Researchers measured Ga2S3 (α (mC20)) and found that its monoclinic angle β is 121.2 °.